Values from experiment

composition, source, Schottky barrier for electrons [eV]
"GaAs (n-type, highest reported value, with Rh, 300 K)", experimental, 0.9